Measured properties

Measurements on CaMg(CO3)2 (R-3, dolomite) yield a unit cell of a = 4.84 Å, c = 15.95 Å.
Measurements on BaB2O4(H2O)5 yield a unit cell of a = 5.96 Å, b = 8.6 Å, c = 14.88 Å.
By experiment, one obtains for PdTe (P63/mmc, NiAs type) a unit cell of a = 4.15 Å, c = 5.67 Å.
By experiment, one obtains for K3Rh(NO2)6 (Fm-3) a unit cell of a = 10.63 Å.